Another example is Ga0.5In0.5As, with a band gap of 0.72 eV. For Hg7InS6Cl5, $E_g$ = 2.54 eV.